- Nb6F15 (Im-3m): unit cell (experimental) a = 8.19 Å
- Ag2S (monoclinic): unit cell (experimental) a = 4.2 Å, b = 6.93 Å, c = 9.5 Å
- CaAl2Si2O8(H2O)4 (gismondite): unit cell (experimental) a = 10.02 Å, b = 10.62 Å, c = 9.84 Å
- Li1.02Ni0.5Co0.2Mn0.3O2 (R-3m, powder): unit cell (experimental) a = 2.874 Å, c = 14.247 Å
- Pu (γ (orthorhombic), high-temperature phase, above 215 C): unit cell (experimental) a = 3.159 Å, b = 5.768 Å, c = 10.162 Å
- NpPt3 (P63/mmc, TiNi3 type): unit cell (experimental) a = 5.803 Å
- AgCe3GeS7 (hexagonal): unit cell (experimental) a = 10.13 Å, c = 5.85 Å
- GdNi2 (Fd-3m, C15): unit cell (experimental) a = 7.213 Å